## SiO2 (P42/mnm, stishovite, isothermal, 298 K)
Lab-measured results
bulk modulus: 288 GPa

## CaO (cubic)
Lab-measured results
bulk modulus: 115 GPa

## Ar (solid, 77 K)
Lab-measured results
bulk modulus: 1.3 GPa

## Y3Al5O12 (Ia-3d, garnet, from measured elastic constants)
Lab-measured results
bulk modulus: 187 GPa

## Mg10Si3O14(OH)4 (superhydrous phase B, quartz pressure standard)
Lab-measured results
bulk modulus: 143 GPa

## Pr (isothermal, 298 K)
Lab-measured results
bulk modulus: 31 GPa

## GaSb (crystalline)
Lab-measured results
bulk modulus: 55 GPa

## Rh (Fm-3m, fcc)
Lab-measured results
bulk modulus: 282 GPa

## TiO2 (PbO2 type)
Lab-measured results
bulk modulus: 258 GPa

## LuLiF4 (I41/a, tetragonal I4_1/a, Birch-Murnaghan fit to experimental P-V data)
Lab-measured results
bulk modulus: 85 GPa

## Os (hcp)
Lab-measured results
bulk modulus: 373 GPa

## CaCO3 (calcite)
Lab-measured results
bulk modulus: 77 GPa

## Al2SiO5 (sillimanite, 298 K)
Lab-measured results
bulk modulus: 164 GPa

## SrF2 (Fm-3m, fluorite, adiabatic, 295 K)
Lab-measured results
bulk modulus: 71 GPa

## MnO (adiabatic, 500 K)
Lab-measured results
bulk modulus: 145 GPa

## Pb (300 K)
Lab-measured results
bulk modulus: 43 GPa